Values from experiment

composition	core-level binding energy (measured) [eV]
As (3d, for As)	42
Cu (2p3/2, Fermi level reference, for Cu)	932.53
Cu2O (film, Cu 2p3/2, surface layer on Cu, for Cu)	932.7
MnP (Pnma, MnP type, 2p3/2, for P)	129.3
NaI (1s1/2, relative to conduction band bottom, for Na)	1073.2
C (diamond, C 1s, fitted sp3 component, lapped surface before polishing, for C)	285.2
MnS (Fm-3m, α, 3s, mean of split components, for Mn)	86.1
Bi (4p1/2, for Bi)	805.4
Ti (L1 (2s), relative to Fermi level, for Ti)	558.4
CsBr (3p1/2, for Br)	187.6
Cu2ZnSnS4 (film, 2p3/2; grown by SILAR, for S)	161.5
Pd0.246Ag0.754 (3p1/2, for Ag)	603.5
AlN (film, Al 2p, sputtered film on M2 steel, C 1s at 284.8 eV, for Al)	73.9
MnO2 (β, 2p1/2, for Mn)	653.9
Se (film, Se 3d3/2, Se deposited on Pt(111), for Se)	55.68
Bi (4d5/2, metallic Bi contamination on Cu3BiS3 surface, for Bi)	440
Ni (M2,3 (3p), for Ni)	68
KOsO3N (4f7/2, for Os)	58.7
K2PtI6 (Pt 4f7/2, for Pt)	73.6
SiO2 (Si 2p, charge-calibration reference value, for Si)	103.4
Lu (4d5/2, for Lu)	196
As20Sb20S60 (amorphous, film, 4d, as-prepared, C 1s at 284.6 eV, for Sb)	33.91
Eu (4s, for Eu)	360
FeS2 (Pa-3, pyrite, 2p3/2, for S)	162.4